- SiC (P63mc, 6H, donor, tentative identification, thermal activation energy, for V): defect level below the conduction band (measured) 1.53 eV
- Si (substitutional, for Ni): defect level below the conduction band (measured) 0.41 eV
- Si (donor, substitutional, for S): defect level below the conduction band (measured) 0.29 eV
- Si (acceptor, for carbon interstitial-carbon substitutional pair (CiCs)): defect level below the conduction band (measured) 0.1 eV
- Si (donor (0/+), isolated atomic hydrogen, for H): defect level below the conduction band (measured) 0.2 eV
- TiO2 (donor, doubly ionised vacancy, for O vacancy): defect level below the conduction band (measured) 1.18 eV
- ZnS (shallow donor, thermal ionisation energy, for Al): defect level below the conduction band (measured) 0.074 eV
- In0.05Ga0.95As (film, electron trap, n-type relaxed MBE layer on GaAs, for EL2 defect): defect level below the conduction band (measured) 0.8 eV
- CdSe (deep donor, Fe2+ to Fe3+ + e, for Fe): defect level below the conduction band (measured) 1.2 eV
- Si (donor, for S, 300 K): defect level below the conduction band (measured) 0.37 eV
- Si (double acceptor, -/2- transition, thermal activation energy, for CuH2 complex): defect level below the conduction band (measured) 0.254 eV
- SiC (P63mc, 6H, acceptor, isolated V on Si site, for V): defect level below the conduction band (measured) 0.66 eV
- GaP (deep donor, neutral one-electron centre, P site, photoionization threshold, for O): defect level below the conduction band (measured) 0.9 eV
- Ge (acceptor, 2-/3-, substitutional, ionization enthalpy corrected for capture activation, for Ag): defect level below the conduction band (measured) 0.113 eV
- Si (for Ti): defect level below the conduction band (measured) 0.26 eV
- GaP (neutral donor, P site, for O): defect level below the conduction band (measured) 0.9 eV